formula & method & transition pressure [GPa] \\
\hline
Cs (Im-3m, bcc, to fcc) & experiment & 2.2 \\
CaCO3 (CaCO3-II, to CaCO3-III) & experiment & 1.74 \\
InAs (Fm-3m, rock-salt, to beta-Sn structure, on loading) & experiment & 17 \\
Yb (to bcc) & experiment & 3.5 \\
Si (cubic Si(I), to beta-tin Si(II), hydrostatic, approximate) & experiment & 12 \\
H2O (ice III, to ice V, 256.15 K) & experiment & 0.3462 \\
Al0.6CoCrFeNi (Im-3m, powder, bcc, to orthorhombic, onset on compression, 298 K) & experiment & 10.6 \\
CdTe (cinnabar, to NaCl structure, approximate) & experiment & 3.5 \\
P (amorphous, amorphous red, to crystalline orthorhombic black phosphorus, 298 K) & experiment & 7.5 \\
Na (bcc, to fcc, 298 K) & experiment & 65 \\
Fe7S8 (pyrrhotite, approximate, static pressure, to high-pressure phase of unclear nature, possibly not structural) & experiment & 6.8 \\
SrO (Fm-3m, halite, to CsCl structure, 298 K) & experiment & 36 \\
Zn(IO3)2 (II, to phase III, probably isostructural) & experiment & 8.8 \\
HgBr2 (between modifications I and II, 323 K) & experiment & 0.1667 \\
CuF2 (P21/c, powder, rutile-type P21/c, to fluorite-like Pbca structure, on compression, approximate) & experiment & 9 \\
Ga2O3 (C2/m, β, to α-Ga2O3 (corundum type), shock compression) & experiment & 16 \\
SbBr3 (II, to phase III, 398 K) & experiment & 0.6475 \\
Tl (to fcc, 300 K) & experiment & 3.5 \\
Ga2O3 (C2/m, β, to α-Ga2O3 (corundum type), onset on compression without pressure medium) & experiment & 3 \\
Tl (P63/mmc, hcp (hP2, Mg type), to ccp (cF4, Cu type), 298 K) & experiment & 4 \\
S (final structure not stated; possible laser influence) & experiment & 5.2 \\
KHSO4 (III, to IV, 370.7 K) & experiment & 0.39 \\
SrBr2 (to PbCl2 type, coordination 9) & experiment & 3 \\
NaClO3 (II, to phase III, 373 K) & experiment & 3.0891 \\